Reported measurements

Q: What formation enthalpy has been measured for TiCl2?
A: -121 kcal/mol.

Q: What formation enthalpy has been measured for Ti5Si3 (298 K)?
A: -147 kcal/mol.

Task: give the experimental result for Na2SO4 (V, orthorhombic, 298.15 K).
Answer: formation enthalpy -332 kcal/mol

Q: What formation enthalpy has been measured for SiC (α hexagonal, 298 K)?
A: -15 kcal/mol.